Experimental results

Experiment gives Lu2Mo3O12 (473 to 1073 K) a volume thermal expansion coefficient of -16.9 10⁻⁶/K.

Experiments find that Pb (293 K) has a volume thermal expansion coefficient of 87 10⁻⁶/K.